Values from experiment

Experiments find that W ((221) face, 298 K) has a work function of 4.35 eV.